| compound | microindentation hardness [kgf/mm²], measured |
|---|---|
| Hf0.88Yb0.24O2.12 (cubic, load 100 g, in growth direction) | 1440 |
| BN (F-43m, zincblende) | 3200 |
| Al2O3 (R-3c, α, corundum, on plane perpendicular to optic axis) | 1880 |
| TiC (293 K) | 3000 |
| ZrSi2 (orthorhombic) | 1060 |
| Zr0.92Gd0.16O2.08 (tetragonal, load 200 g, along [100]) | 1600 |